Experiments find that InAs (at 619.9 nm) has a refractive index of 3.995.

Experiments find that Ta2O5 (film) has a refractive index of 2.19.

Experiment gives UO2CO3(H2O) (at 589 nm, blatonite, in the basal plane) a refractive index of 1.588.

Experiment gives P (at 589 nm, triclinic, greatest principal value) a refractive index of 3.21.

Experiments find that Na3AlF6 (at 589 nm, cryolite, greatest principal value) has a refractive index of 1.3396.

Experiment gives ZrSiO4 (average index, visible light) a refractive index of 1.94.

Experiment gives Pt (at 443 nm) a refractive index of 1.83.

Experiment gives AlN (P63mc, at 400 nm, wurtzite) a refractive index of 2.2.

Experiments find that BaTiO3 (at 546 nm, 4mm, along c) has a refractive index of 2.365.

Experiments find that H2O (at 589 nm, ice) has a refractive index of 1.3104.

Experiment gives SrClF (at 589 nm, along c) a refractive index of 1.627.

Experiment gives Ca2Al2SiO7 (at 589 nm, gehlenite, single value for birefringent crystal) a refractive index of 1.67.